Reported measurements

[experimental] Fe0.88Sn0.12OOH (powder, goethite, field at maximum probability of distribution, for Fe, 17 K): hyperfine field = 50.5 T
[experimental] Fe3O4 (Cc, monoclinic Cc, octahedral Fe2+-like sites, average of 3, below Verwey transition, for Fe): hyperfine field = 36.23 T
[experimental] BaFe11.5Mn0.5O19 (powder, hexaferrite, 12k site, for Fe, 300 K): hyperfine field = 41 T
[experimental] Pt0.03Fe0.97 (at Pt nucleus, magnitude only, for Pt): hyperfine field = 139 T
[experimental] Sm3Fe5O12 (garnet, tetrahedral d site, for Fe, 295 K): hyperfine field = 40.8 T
[experimental] Fe78Sn2B20 (amorphous, approximate peak of field distribution, field positive, for Sn, 298 K): hyperfine field = 2.5 T
[experimental] Fe0.75Co0.25 (polycrystal, α, bcc, average field, α phase of two-phase alloy, about 0.4 at% Nb dissolved, nominal Co fraction, for Fe, 300 K): hyperfine field = 37 T
[experimental] Fe4N (film, γ', sextet of relative intensity 1, high field; nitrided layer on cast steel, for Fe, 298 K): hyperfine field = 34 T
[experimental] Fe (dilute W impurity in Fe host, at 187W nucleus, for W): hyperfine field = 71.4 T
[experimental] Fe3O4 (magnetite, Fe site with isomer shift 0.74 mm/s, for Fe, 77 K): hyperfine field = 48 T
[experimental] Fe82B10Sc8 (amorphous, average of field distribution, for Fe, 4.2 K): hyperfine field = 25.1 T
[experimental] Fe0.25Co0.75 (polycrystal, α, bcc, average field, α phase of two-phase alloy, about 0.4 at% Nb dissolved, nominal Co fraction, for Fe, 300 K): hyperfine field = 33.4 T
[experimental] Fe4N (γ', mean over Fe sites, phase in nitrided Fe-Si surface layer, for Fe): hyperfine field = 24 T
[experimental] Fe2F5(H2O)2 (powder, inverse weberite, Fe3+ site, for Fe, 4.2 K): hyperfine field = 53.8 T
[experimental] Sr3Fe2O6.9 (perovskite-rocksalt intergrowth, n = 2, site II, Fe(4+δ)+, charge disproportionated, for Fe, 4 K): hyperfine field = 27.9 T
[experimental] Fe0.795Ga0.205 (disordered bcc, average, higher-field of two sites, for Fe): hyperfine field = 32.4 T